IrF5SF4 (for Ir, 298 K) by measurement -> effective paramagnetic moment 1.51 μB